compound	extinction coefficient (measured)
Ag (at 700 nm)	4.62
Fe (at 563.5 nm)	3.33
KCl (at 58.76 nm)	0.587
Ag (at 633 nm)	4.02
Sb2Se3 (at 633 nm, crystalline state)	1.403
Ag (at 496 nm)	3.09
KCl (at 59.9 nm)	0.449
Al (at 632.8 nm, 298 K)	7.5367
Cu (at 600 nm, bulk copper)	3.2867
Ag (at 226 nm)	1.107
W (at 579 nm, bulk sample, 298 K)	2.71
C (P63/mmc, at 8260 nm, graphite, in the basal plane)	5.158
PbS (at 10000 nm)	0.00632
InAs (at 632 nm, 298 K)	0.6
Au (at 800 nm)	4.9
W (polycrystal, at 546.1 nm, substrate under anodic oxide, fitted with film, 298 K)	2.78
Au (film, at 9900 nm, 298 K)	55.9
Ag (film, at 190 nm, evaporated)	1.11
Sb (at 600 nm, along c)	4.191
Ge (Fd-3m, at 206.6 nm, diamond)	2.774
SiO2 (at 8200 nm, quartz, in the basal plane)	0.53495
Fe (at 540 nm, 298 K)	3.34
TiSi2 (at 590.4 nm, C54, along b)	2.6
ZnTe (film, at 600 nm)	0.28
Li (at 633 nm)	2.94
NbSi2 (P6222, at 1549.8 nm, C40, along c)	2.608
Au (film, at 200 nm, thin film deposited in vacuum)	1.215
PbTe (at 632.8 nm)	4.06
Sb (at 630 nm, bulk metal)	4.94
Ag (at 1550 nm)	10.8
Te (at 633 nm, along c)	4.45
Tl (at 488 nm)	2.32